Reported measurements

Experiments find that Y2Fe14B (8j1 site, vs 57Co in Pd source, for Fe, 298 K) has an isomer shift of -0.26 mm/s.
Experiments find that YCo12B6 (against alpha-Fe foil, 18g site, doped with 0.5 wt% 57Fe, for Fe, 298 K) has an isomer shift of -0.13 mm/s.
Experiment gives Np (α, 237Np, site I, against NpO2, for Np, 4.2 K) an isomer shift of 2 mm/s.
Experiments find that Y6(Fe0.2Mn0.8)23 (powder, relative to alpha-Fe foil, for Fe, 78 K) has an isomer shift of -0.03 mm/s.
Experiment gives Mg0.676Fe0.521Al1.773Ti0.018O4 (Fd-3m, spinel, vs room-temperature alpha-iron; Fe3+, larger-area doublet, for Fe, 220 K) an isomer shift of 0.43 mm/s.
Experiments find that KTaO3 (relative to Ta metal absorber, for Ta, 298 K) has an isomer shift of -8.11 mm/s.
Experiments find that Fe2F5(H2O)2 (Fe2+ site, relative to sodium nitroprusside, for Fe, 295 K) has an isomer shift of 1.6 mm/s.
Experiment gives YSr2Cu2.6Fe0.4O7 (relative to alpha-Fe; doublet II, square-pyramidal Cu(2) site; oxygen content nominal, for Fe, 298 K) an isomer shift of 0.03 mm/s.